Values from experiment

Hg5In2Te8 (sphalerite type, calculated from X-ray lattice parameter) | measured | density 7.4 g/cm³
Al2S3 (β) | measured | density 2.5 g/cm³
U3Si (δ, tetragonal) | measured | density 16 g/cm³
CaSiF6 (tetragonal) | measured | density 2.7 g/cm³
NiPtCl6(H2O)6 (trigonal) | measured | density 2.8 g/cm³
Ti (1143 K) | measured | density 4.3 g/cm³
NH4PH2O2 (298 K) | measured | density 1.6 g/cm³
YbCuGe (hexagonal, 298 K) | measured | density 9.5 g/cm³